Measured properties

Experiment gives Sr2FeMoO6 (perovskite, approximate) a Curie temperature of 415 K.
Experiments find that Fe3Ge (cubic) has a Curie temperature of 755 K.
Experiments find that GdFe10Si2 (I4/mmm, ThMn12 type) has a Curie temperature of 610 K.
Experiment gives Y2.75Bi0.25Fe3.5Al1.5O12 a Curie temperature of 360 K.
Experiments find that Eu0.50Gd0.50Se (4e+21 carriers per cm³) has a Curie temperature of 24 K.
Experiments find that MnSi (film, approximate, helical magnet, strained film thicker than 10 nm) has a Curie temperature of 43 K.
Experiments find that Pr0.5Ca0.5Mn0.94Cr0.06O3 (perovskite) has a Curie temperature of 150 K.
Experiments find that LaRh6B4 (hexagonal) has a Curie temperature of 6 K.